compound	thermal conductivity (experimental) [W/(m K)]
(LaS)1.14NbS2 (polycrystal, lattice part, out-of-plane direction of sintered sample, along c, 950 K)	0.52